Reported measurements

composition, source, Debye temperature [K]
"Te (low-temperature limit, from T^3 law, calorimetric)", experimental, 153
"KCl0.402Br0.598 (Fm-3m, rock salt, Hill average from single-crystal constants, elastic, 298 K)", experimental, 188.3
CaFe2As2 (calorimetric), experimental, 267
InAs, experimental, 249
"NaF (near 0 K, from T^3 law, calorimetric)", experimental, 492
"PbTe (calorimetric, 200 K)", experimental, 125
Ho (approximate value), experimental, 162
"Mg2SiO4 (Pnma, olivine, approximate value, calorimetric)", experimental, 900
"Nd (calorimetric, 0 K)", experimental, 159
"Cr (average over temperature range of specific-heat data, calorimetric)", experimental, 405
Cu, experimental, 343.5
"Hg (solid, for T near half the Debye temperature, calorimetric)", experimental, 100
"Au (from room-temperature elastic constants, elastic, 298 K)", experimental, 158
"Ir (limit T to 0 K, calorimetric)", experimental, 420
"Rh0.75Ru0.25 (from 1.4 to 4.2 K data, calorimetric)", experimental, 396.9
"Ag (bulk value, not surface)", experimental, 225